{"formula": "TlSn2I5", "source": "experimental", "density [g/cm³]": 6.1}
{"formula": "NbN (Fm-3m, rock salt (B1))", "source": "experimental", "density [g/cm³]": 8.48}
{"formula": "U (293 K)", "source": "experimental", "density [g/cm³]": 19.16}
{"formula": "K2Fe2B2P4O16(OH)2 (triclinic, calculated from X-ray cell)", "source": "experimental", "density [g/cm³]": 3.031}
{"formula": "YPO4 (I41/amd, xenotime (zircon type), X-ray density, 299 K)", "source": "experimental", "density [g/cm³]": 4.307}
{"formula": "Ba5Si4O12(OH)2 (P4/mnc, X-ray density)", "source": "experimental", "density [g/cm³]": 4.86}
{"formula": "SbBr3 (298 K)", "source": "experimental", "density [g/cm³]": 4.3}
{"formula": "Ag2SrGeS4 (tetragonal, calculated from X-ray cell)", "source": "experimental", "density [g/cm³]": 4.688}
{"formula": "Cu1.77S (digenite, cubic, deformed fluorite, S-rich side, 298 K)", "source": "experimental", "density [g/cm³]": 5.602}
{"formula": "Ag2SO3 (P21/c)", "source": "experimental", "density [g/cm³]": 5.4}
{"formula": "Mo (wire, printed as specific gravity)", "source": "experimental", "density [g/cm³]": 10.2}
{"formula": "AuCN (293 K)", "source": "experimental", "density [g/cm³]": 7.14}
{"formula": "EuLu2Se4 (Pnma, CaFe2O4 type)", "source": "experimental", "density [g/cm³]": 7.17}
{"formula": "MnWO4 (P2/c, huebnerite, calculated from lattice constants)", "source": "experimental", "density [g/cm³]": 7.234}
{"formula": "NaAlSi3O8 (albite, natural mineral)", "source": "experimental", "density [g/cm³]": 2.604}
{"formula": "K (bcc)", "source": "experimental", "density [g/cm³]": 0.86}